Measured properties

RhSb (X-ray density) | experimental | density 10.27 g/cm³
Pu (Fm-3m, delta, fcc, high-temperature phase, not at room temperature) | experimental | density 15.92 g/cm³
H2O (P41212, ice III, high-pressure phase held at 1 atm, 98 K) | experimental | density 1.14 g/cm³
InAsO4(H2O)2 (orthorhombic, calculated from X-ray cell) | experimental | density 3.903 g/cm³
PbS (cubic) | experimental | density 7.61 g/cm³
Al2O3 (hexagonal close-packed oxygen (corundum)) | experimental | density 3.96 g/cm³
V2O3 | experimental | density 4.82 g/cm³
HfO2 (P21/c, powder, monoclinic) | experimental | density 10.3 g/cm³
TiO2 (Pbca, brookite, printed as specific gravity) | experimental | density 4.14 g/cm³
LiTaO3 (powder, 293 K) | experimental | density 7.35 g/cm³
Ag0.93Cu1.07S (I, cubic, X-ray density, 469 K) | experimental | density 6.283 g/cm³
Ag4P2S7 (C2/c, monoclinic, X-ray density) | experimental | density 4.36 g/cm³